Measured properties

Experiments find that Y3Fe5O12 (Ia-3d, ceramic, garnet, at X-band) has a static permittivity of 16.
Experiments find that Pb(Mg0.3333Nb0.6667)0.67Ti0.33O3 (rhombohedral perovskite, polydomain, poled along [001], constant stress, along poling, along [001], 298 K) has a static permittivity of 8200.
Experiments find that SiO2 (hexagonal, at 9.1 GHz) has a static permittivity of 5.
Experiments find that KH2PO4 (tetragonal, clamped, along c) has a static permittivity of 20.
Experiment gives SiO2 (quartz, logging-tool table value, heading misprinted as farads/m) a static permittivity of 4.7.
Experiments find that RbH2AsO4 (clamped (constant strain), along c) has a static permittivity of 24.
Experiments find that C (Fd-3m, film, diamond, CVD, 45 MHz to 20 GHz) has a static permittivity of 5.6.
Experiment gives SrCO3 a static permittivity of 8.8.
Experiments find that Pb0.85Sn0.15Ti0.95Mn0.05O3 (ceramic, tetragonal perovskite, eps33 at constant stress, poled ceramic) has a static permittivity of 137.
Experiments find that AlN (ceramic, typical commercial ceramic, at 1 MHz, 298 K) has a static permittivity of 8.6.
Experiment gives (Ba0.96Sr0.04)4.2Sm9.2Ti18O54 (ceramic, at microwave frequency) a static permittivity of 81.
Experiments find that CdTe (F-43m, zincblende) has a static permittivity of 9.7.
Experiment gives TmTe (Fm-3m) a static permittivity of 7.2.
Experiment gives CsH2AsO4 (tetragonal, unclamped, along a) a static permittivity of 61.
Experiments find that SrF2 (Fm-3m, fluorite, 298 K) has a static permittivity of 6.5.
Experiment gives ZnS a static permittivity of 8.3.